## Rh (polycrystal, 573.2 K)
Experimental results
resistivity: 10.2 μΩ cm

## Mg (close-packed hexagonal, 573 K)
Experimental results
resistivity: 9.5 μΩ cm

## Ta (body-centered cubic, 293 K)
Experimental results
resistivity: 13.5 μΩ cm

## Au0.96Sn0.04 (polycrystal, disordered solid solution)
Experimental results
resistivity: 13.61 μΩ cm

## Al (bulk)
Experimental results
resistivity: 3 μΩ cm

## Na (Im-3m, bcc, 293 K)
Experimental results
resistivity: 4.77 μΩ cm

## Ru (P63/mmc, hcp, 273 K)
Experimental results
resistivity: 7.16 μΩ cm

## HfTe5 (orthorhombic, along a, 298 K)
Experimental results
resistivity: 670 μΩ cm

## Ag (wire, 291 K)
Experimental results
resistivity: 1.629 μΩ cm

## C (graphite, presumably in-plane)
Experimental results
resistivity: 40 μΩ cm

## TaC (approximate, 1473 K)
Experimental results
resistivity: 100 μΩ cm

## W (1100 K)
Experimental results
resistivity: 27.94 μΩ cm

## Al (293 K)
Experimental results
resistivity: 2.69 μΩ cm

## ZrC (face-centred cubic)
Experimental results
resistivity: 75 μΩ cm

## Pd (273 K)
Experimental results
resistivity: 9.74 μΩ cm

## CoSi (bulk material, depends strongly on preparation)
Experimental results
resistivity: 139 μΩ cm

## Fe78Mo2B20 (amorphous, 300 K)
Experimental results
resistivity: 163 μΩ cm

## Ta (2800 K)
Experimental results
resistivity: 102 μΩ cm

## Ca (298 K)
Experimental results
resistivity: 4 μΩ cm

## Fe (commercially pure, 99.8% Fe)
Experimental results
resistivity: 10 μΩ cm

## W (electrical conductivity)
Experimental results
resistivity: 5.49 μΩ cm

## W (cubic, 293 K)
Experimental results
resistivity: 5.48 μΩ cm

## Au0.698Pt0.302
Experimental results
resistivity: 34 μΩ cm

## Ag (bulk)
Experimental results
resistivity: 1.5 μΩ cm

## Th (fcc)
Experimental results
resistivity: 13 μΩ cm

## Pt0.903Ni0.062Cr0.035 (solid-solution alloy, composition converted from wt%)
Experimental results
resistivity: 29 μΩ cm

## Ir (temperature-dependent part, residual 0.10 uohm cm subtracted, 700 K)
Experimental results
resistivity: 13.9 μΩ cm

## Au (273 K)
Experimental results
resistivity: 2.05 μΩ cm

## U (orthorhombic, 295 K)
Experimental results
resistivity: 25.6 μΩ cm

## Pd2Si (film, laser-reacted thin film on Si)
Experimental results
resistivity: 37 μΩ cm

## Ho (polycrystal, residual resistivity subtracted, 80 K)
Experimental results
resistivity: 31 μΩ cm

## Ag (773 K)
Experimental results
resistivity: 4.88 μΩ cm